{"formula": "C (hexagonal, for C-C)", "source": "measured", "bond length [Å]": 1.42}
{"formula": "Rb2PbO3 (Pnma, shortest of several Rb-O distances, for Rb-O)", "source": "measured", "bond length [Å]": 2.85}